Forbidden gap
- Li2In2GeS6: 3.45 eV
- Al1.04In0.96P2: 2.3 eV
- Bi3In5: 0 eV
- In2Ge2O7: 4.43 eV